Measured properties

| formula | magnetic order, experimental |
|---|---|
| CuCrO2 (delafossite) | antiferromagnetic |